Values from experiment

[measured] K2SO4 (arcanite, 298 K): formation enthalpy = -1440 kJ/mol
[measured] Sb2O3 (298 K): formation enthalpy = -699 kJ/mol
[measured] TiO2: formation enthalpy = -926 kJ/mol
[measured] FeSi2 (298 K): formation enthalpy = -70 kJ/mol
[measured] Na2Se2O7 (298.15 K): formation enthalpy = -1320 kJ/mol
[measured] AgInTe2: formation enthalpy = -123 kJ/mol
[measured] BN (F-43m, cubic (c-BN), 298 K): formation enthalpy = -267 kJ/mol
[measured] MnO (cubic, 298 K): formation enthalpy = -385 kJ/mol